Laboratory data

| formula | shear modulus [GPa], lab-measured |
|---|---|
| Fe0.957Co0.043 (minor C, Si, Mn, 0.27% Ni impurities, 298 K) | 84.34 |
| Si | 65 |
| Pt (293 K) | 64.6 |
| Al (resolved on {111}<11-2>, 1/(4 S1313) from elastic compliances, along [11-2], 298 K) | 23 |
| ZrC0.94 (isotropic average from single-crystal stiffnesses; given for ZrC0.94 to ZrC0.89, 298 K) | 172 |
| Nb (Im-3m, bcc) | 40 |
| BeO (ceramic, α, hexagonal, 99.5% pure, density 3.01 g/cm3) | 148 |
| CaF2 (polycrystal, cubic, 293 K) | 42 |